Task: give the experimental result for AgSCN.
Answer: standard entropy 131 J/(mol K)

Task: give the experimental result for SeCl4 (298 K).
Answer: standard entropy 184 J/(mol K)

Q: What standard entropy has been measured for TiBr2 (298 K)?
A: 120 J/(mol K).

Task: give the experimental result for CrN (cubic, 298 K).
Answer: standard entropy 38 J/(mol K)

Q: What standard entropy has been measured for TbCl3(H2O)6 (monoclinic)?
A: 404 J/(mol K).

Q: What standard entropy has been measured for Ta (298.15 K)?
A: 41 J/(mol K).

Task: give the experimental result for NiAs (298.15 K).
Answer: standard entropy 45 J/(mol K)

Q: What standard entropy has been measured for Na3AlF6 (cryolite, 298 K)?
A: 238 J/(mol K).

Q: What standard entropy has been measured for NaAlSi3O8 (P-1, low albite, 298.15 K)?
A: 207 J/(mol K).

Q: What standard entropy has been measured for Na2SO4 (298 K)?
A: 146 J/(mol K).

Q: What standard entropy has been measured for La2O3 (298 K)?
A: 127 J/(mol K).

Task: give the experimental result for ZrCl3 (hexagonal).
Answer: standard entropy 131 J/(mol K)

Q: What standard entropy has been measured for In2Se3 (hexagonal, 298 K)?
A: 201 J/(mol K).

Q: What standard entropy has been measured for CuFe2O4 (tetragonal, 298 K)?
A: 147 J/(mol K).

Task: give the experimental result for TiO2 (P42/mnm, rutile, 298 K).
Answer: standard entropy 50 J/(mol K)

Task: give the experimental result for RbBrO3 (298.15 K).
Answer: standard entropy 161 J/(mol K)

Q: What standard entropy has been measured for HgO (yellow, 298 K)?
A: 71 J/(mol K).

Task: give the experimental result for SiC (hexagonal).
Answer: standard entropy 16 J/(mol K)

Q: What standard entropy has been measured for P4O10 (hexagonal, 298 K)?
A: 231 J/(mol K).

Q: What standard entropy has been measured for Li2CO3 (298.15 K)?
A: 90 J/(mol K).

Task: give the experimental result for FeCl2 (298 K).
Answer: standard entropy 118 J/(mol K)

Q: What standard entropy has been measured for NaB3O5 (monoclinic, 298 K)?
A: 116 J/(mol K).

Q: What standard entropy has been measured for MgH2 (298 K)?
A: 31 J/(mol K).

Q: What standard entropy has been measured for PtI2 (298.15 K)?
A: 160 J/(mol K).